compound	standard entropy (measured) [J/(mol K)]
FeO (298 K)	59